Band-gap energy
- RbSb: 0.88 eV
- KSb5S8: 1.82 eV
- Ti3Sb: 0 eV
- NaSbO3: 3.6 eV
- NaSbSe2: 1.3 eV
- PbSb2S4: 1.13 eV